Experimental results

- Mg3Nd2(NO3)12(H2O)24 (at 486.1 nm, hexagonal, along c): refractive index (experimental) 1.5286
- Be2(BO3)(OH)(H2O) (at 589 nm, berborite, along c): refractive index (experimental) 1.485